Values from experiment

Fe2TiO5 (at 671 nm, greatest principal value) | measured | refractive index 2.4
Y2O3 (film, sol-gel dip coating, visible) | measured | refractive index 1.8
KNbO3 (at 633 nm, along c) | measured | refractive index 2.2
Na (at 546 nm, solid) | measured | refractive index 0.047
Al2O3 (at 589.3 nm, 300 K) | measured | refractive index 1.8
ZrSiO4 (I41/amd, at 589 nm, zircon, high (normal) zircon, in the basal plane) | measured | refractive index 1.9
Mg(UO2)2(AsO4)2(H2O)12 (P42/n, at 589 nm, novacekite I, anomalously biaxial, middle principal value) | measured | refractive index 1.6
RbGaOCO3(H2O) (at 589 nm, greatest principal value) | measured | refractive index 1.6
BaCO3 (at 589.6 nm, witherite (γ), greatest principal value) | measured | refractive index 1.7
MgCl2(H2O)6 (at 589 nm, bischofite, least principal value) | measured | refractive index 1.5
ZnSe (polycrystal, pressed powder, infrared, 0.7-17 um window range) | measured | refractive index 2.4
Cu (at 589.29 nm) | measured | refractive index 0.48
LiNbO3 (at 1550 nm) | measured | refractive index 2.2
K2S2O8 (P-1, at 589 nm, triclinic, middle principal value) | measured | refractive index 1.5
NaLaSiO4 (at 589 nm, middle principal value) | measured | refractive index 1.9
Fe2O3 (trigonal, 293 K) | measured | refractive index 3
Mn2AsO4(OH) (P21/c, at 589 nm, sarkinite, greatest principal value) | measured | refractive index 1.8
CrF3 (at 589 nm, in the basal plane) | measured | refractive index 1.6
PbO (at 589 nm, litharge, tetragonal, least principal value) | measured | refractive index 2.5
H2KFe(PO4)2(H2O)1 (at 589 nm, greatest principal value) | measured | refractive index 1.6
Al2O3 (at 5000 nm, sapphire, in the basal plane) | measured | refractive index 1.6
Al2SiO5 (at 589 nm, andalusite, greatest principal value) | measured | refractive index 1.6
Ca2Mg(CO3)2B2(OH)8(H2O)4 (at 589 nm, carboborite, single value listed for biaxial crystal) | measured | refractive index 1.5
NaFe(SO4)2(H2O)6 (at 589 nm, amarillite, least principal value) | measured | refractive index 1.5